Measured properties

As measured, Zr0.75Y0.4Pr0.1O2.25 (Fm-3m, at 582 nm, cubic fluorite, as grown, before vacuum annealing) is found to have a refractive index of 2.1.

As measured, K1.6Li0.3Al10.7O17 (β''-alumina, in the basal plane) is found to have a refractive index of 1.697.

CoF2(HF)5(H2O)6 (at 589 nm, along c) was studied experimentally, and its refractive index equals 1.399.

NH4ClO4 (at 589 nm, solid, orthorhombic) was studied experimentally, and its refractive index equals 1.49.

As measured, Na0.482Ca0.518Al1.518Si2.482O8 (at 589 nm, plagioclase (labradorite), high-temperature, greatest principal value) is found to have a refractive index of 1.5621.

As measured, Ca(UO2)2(AsO4)2(H2O)8 (at 589 nm, middle principal value) is found to have a refractive index of 1.567.

As measured, AlPO4 (at 2600 nm, along c) is found to have a refractive index of 1.5006.

KB5O8(H2O)4 (Aea2, at 589 nm, middle principal value) was studied experimentally, and its refractive index equals 1.436.

As measured, ZnSe (at 5000 nm) is found to have a refractive index of 2.429.

CaAl2Si2O8 (at 589 nm, anorthite, natural sample, 98.0 mol% anorthite, greatest principal value) was studied experimentally, and its refractive index equals 1.5885.

Cu (at 1300 nm, 298 K) was studied experimentally, and its refractive index equals 0.51.

H2O (at 589 nm, ordinary hexagonal ice, along c) was studied experimentally, and its refractive index equals 1.313.

PbCrO4 (crocoite, red light, greatest principal value) was studied experimentally, and its refractive index equals 2.667.

K2Mn(SO4)2(H2O)6 (yellow light, propagation and polarisation direction in the optic axial plane) was studied experimentally, and its refractive index equals 1.487.

Al2O3 (R-3c, sapphire, doped with 0.1 wt% Ti) was studied experimentally, and its refractive index equals 1.76.

As measured, Be2BO3(OH) (at 589 nm, hambergite, greatest principal value) is found to have a refractive index of 1.63.